Values from experiment

As measured, MgO (100 to 1400 K) is found to have a linear thermal expansion coefficient of 16 10⁻⁶/K.